Values from experiment

NaAlSi3O8 (low albite, x2 parallel to b, x1 perpendicular to b and c) | lab-measured | elastic constant C26 -5.8 GPa